[experimental] Rb2S2: melting point = 450 °C
[experimental] LiTaO3: melting point = 1600 °C
[experimental] Ta2Al (incongruent): melting point = 2100 °C
[experimental] Nb: melting point = 2470 °C